Reported measurements

Au (film) | experimental | shear modulus 28.22 GPa
Zr (polycrystal, annealed high-purity rod, 293 K) | experimental | shear modulus 34.8 GPa
Ca5(PO4)3Cl (powder, apatite, synthetic, isotropic compact, extrapolated from high pressure to full density) | experimental | shear modulus 37.1 GPa
NaAlSi2O6 (jadeite, isotropic average, 298 K) | experimental | shear modulus 85 GPa
Ag (Fm-3m, fcc, annealed, 298 K) | experimental | shear modulus 28 GPa
SiO2 (amorphous, fused silica, listed as c44 of the isotropic solid) | experimental | shear modulus 31.2 GPa
Ti2AlC (MAX phase, hexagonal) | experimental | shear modulus 119 GPa
CsCl (polycrystal, cubic, 293 K) | experimental | shear modulus 10 GPa
Cu (fcc, 298 K) | experimental | shear modulus 45.07 GPa
CaSO4 (anhydrite, isotropic polycrystalline average) | experimental | shear modulus 33.6 GPa
Ag (Fm-3m, A1) | experimental | shear modulus 30.3 GPa
AlN (isotropic average) | experimental | shear modulus 128 GPa
Mg1.89Si0.97H0.33O4 (Fd-3m, hydrous ringwoodite (γ), isotropic aggregate average) | experimental | shear modulus 107 GPa
Zr (P63/mmc, hcp, textured rod samples, in the basal plane, 1133 K) | experimental | shear modulus 14.47 GPa
CsBr (polycrystal, Hill average computed from single-crystal elastic constants, 300 K) | experimental | shear modulus 8.8 GPa
HfN (Fm-3m, rock salt, average shear modulus) | experimental | shear modulus 153 GPa
W (same in all crystal directions) | experimental | shear modulus 152 GPa
Au (isotropic-solid value) | experimental | shear modulus 31 GPa
Cu (polycrystal, 99.85% purity) | experimental | shear modulus 47 GPa
TaC (polycrystal, C/Ta 0.994, adjusted to zero porosity, 298 K) | experimental | shear modulus 214 GPa
BeO (ceramic, α, ~99% pure) | experimental | shear modulus 148 GPa
La (dhcp) | experimental | shear modulus 14.9 GPa
Cd (polycrystal, cast block, average over directions) | experimental | shear modulus 24 GPa
Ni (polycrystal, commercially pure nickel, grade Ni200, 773 K) | experimental | shear modulus 69 GPa